Measured properties

formula & method & heat capacity [J/(mol K)] \\
\hline
ZnS (multispectral grade, 300 K) & experiment & 45.8 \\
Fe1.04Se (β, 298.15 K) & experiment & 57.1 \\
Mn(NO3)2(H2O)3 & experiment & 331 \\
AlI3 (298 K) & experiment & 99.2 \\
MoO3 (298 K) & experiment & 75 \\
Zn (commercial zinc, about 0.1% Pb) & experiment & 25.7 \\
C (amorphous) & experiment & 8.7 \\
NaClO4 (Cmcm, orthorhombic, 298 K) & experiment & 111.3 \\
CaCO3 (R-3c, calcite, mean over range, 273 to 323 K) & experiment & 78.6 \\
Er (273 K) & experiment & 27.8 \\
KH2PO4 (mean over the temperature range, 290 to 321 K) & experiment & 118 \\
Si (crystalline, 294 K) & experiment & 20 \\
KOH (298 K) & experiment & 65.7 \\
Zn (273 to 373 K) & experiment & 25.7 \\
Ca5(PO4)3F (298.15 K) & experiment & 375.93 \\
FeBr3 (298 K) & experiment & 96.9 \\
Bi7Ta3O18 (298.15 K) & experiment & 602.7 \\
V (Im-3m, bcc, 293 K) & experiment & 25.7 \\
SnCl2 (298.15 K) & experiment & 78 \\
S & experiment & 23.9 \\
Cu3AsS4 (enargite, natural mineral) & experiment & 198.1 \\
GaAs (298.15 K) & experiment & 46.86 \\
Al (commercially pure, approximate) & experiment & 24.3 \\
SiO2 (298 K) & experiment & 43.975 \\
ZrSiO4 (I41/amd, zircon, 298 K) & experiment & 98.8 \\
Te (P3121) & experiment & 25.8 \\
Se (293 K) & experiment & 26.5 \\
Mo3Si (295.99 K) & experiment & 93.12 \\
PbCO3 (298 K) & experiment & 88 \\
Rh (Fm-3m, fcc, 298 K) & experiment & 24.7 \\
Na2HPO4(H2O)12 (298 K) & experiment & 645 \\
CuFeS2 (chalcopyrite, 298 K) & experiment & 101 \\